Going from Tl2CdGeSe4 to thallium monoiodide (TlI), the band gap rises from 1.71 eV to 2.8 eV.

The band gap in TlInGe2Se6 amounts to 2.38 eV.

The band gap in TlSbSe2 amounts to 0.82 eV.